Measured properties

When KMgCl3(H2O)6 (at 589 nm, carnallite, greatest principal value) is measured, the refractive index is 1.496.

When ZnS (F-43m, at 125 nm, cubic) is measured, the refractive index is 1.02.

Researchers measured Mg6Si4O10(OH)8 (C2/m, at 589 nm, antigorite, greatest principal value) and found that its refractive index is 1.57.

When H2O (at 535 nm, ice, in the basal plane) is measured, the refractive index is 1.311.

When Mn2(OH)(AsO4) (at 589 nm, eveite, middle principal value) is measured, the refractive index is 1.715.

When MnCs2(SO4)2(H2O)6 (at 589 nm, least principal value, 298 K) is measured, the refractive index is 1.4946.

Researchers measured UO2(NO3)2(H2O)6 (at 589 nm, least principal value) and found that its refractive index is 1.484.

Researchers measured K2Fe(SO4)2(H2O)6 (at 656 nm, least principal value) and found that its refractive index is 1.4735.

When Pb (at 1000 nm, 293 K) is measured, the refractive index is 1.38.

When KBr (Fm-3m, at 486 nm, rock-salt) is measured, the refractive index is 1.5716.

Researchers measured FePO4(H2O)3 (at 589 nm, koninckite, natural, Al:Fe about 1:4.8, least principal value) and found that its refractive index is 1.645.

Researchers measured Fe2(PO4)(SO4)(OH)(H2O)5 (at 589 nm, diadochite (destinezite), greatest principal value) and found that its refractive index is 1.67.

When Gd2SiO5 (at 430 nm, Ce-activated scintillator) is measured, the refractive index is 1.85.

When LiAlSiO4 (at 589 nm, β-eucryptite, along c) is measured, the refractive index is 1.523.

Researchers measured InSb (at 826.6 nm) and found that its refractive index is 4.418.

When Al2Si4O10(OH)2 (at 589 nm, pyrophyllite, middle principal value) is measured, the refractive index is 1.586.